[experimental] K (polycrystal, for K, 221 to 335 K): activation energy of diffusion = 39.19 kJ/mol
[experimental] MgO (polycrystal, Si-doped (about 2000 ppm), sintered at 1450 C, low-temperature region, volume diffusion, for O, 1613 to 1739 K): activation energy of diffusion = 279.4 kJ/mol
[experimental] Au (for Ge, 1010 to 1287 K): activation energy of diffusion = 145 kJ/mol
[experimental] Hf (β, for Hf, 2012 to 2351 K): activation energy of diffusion = 159.2 kJ/mol